Values from experiment

Q: What static permittivity has been measured for BaTi4O9 (ceramic, at microwave frequency)?
A: 37.

Task: give the experimental result for CsH3(SeO3)2 (component eps22, at 100 kHz, 273 K).
Answer: static permittivity 63

Q: What static permittivity has been measured for (Ba0.8Sr0.2)4.2Sm9.2Ti18O54 (ceramic, microwave frequency)?
A: 82.3.

Task: give the experimental result for (Bi0.5Na0.5)0.94Ba0.06TiO3 (film, rhombohedral perovskite, undoped epitaxial film, at 1 MHz, zero bias, along [001]).
Answer: static permittivity 340